Experimental results

composition, source, unit cell
"MgB2 (polycrystal, from 99% crystalline boron)", experimental, "a = 3.08 Å, c = 3.52 Å"
"Mg (P63/mmc, hcp, 99.9% Mg)", experimental, "a = 3.21 Å, c = 5.21 Å"
(NH4)2SiF6 (cubic), experimental, a = 8.4 Å
"Fe0.25Mn0.25Cd0.25In0.17PSe3 (R-3, nominal composition)", experimental, "a = 6.38 Å, c = 20 Å"
"Zn2AlSb(OH)12 (zincalstibite, trigonal)", experimental, "a = 5.32 Å, c = 9.79 Å"
"Ca4Bi3Na3(PO4)6F2 (P63/m, apatite)", experimental, "a = 9.46 Å, c = 6.97 Å"
"KU2(PO4)3 (R-3c, powder, NZP type (β), rhombohedral)", experimental, "a = 9.11 Å, c = 24.99 Å"
Na0.38K0.12Ca1.8Mg5.2Al0.23Si7.8O22(OH)2 (tremolite), experimental, "a = 9.86 Å, b = 18.05 Å, c = 5.29 Å"
"CoTlPO4 (tridymite-like, monoclinic)", experimental, "a = 8.96 Å, b = 5.5 Å, c = 8.78 Å"
"Ba7Nb3.8Cr0.2MoO20.1 (P-3m1, powder, 7H polytype, 298 K)", experimental, "a = 5.86 Å, c = 16.54 Å"
"Mo2C (hexagonal, slightly C-poor, Mo2C0.97, 298 K)", experimental, "a = 3.02 Å, c = 4.73 Å"
Ca3(SiO3OH)2(H2O)2 (afwillite), experimental, "a = 16.28 Å, b = 5.63 Å, c = 13.24 Å"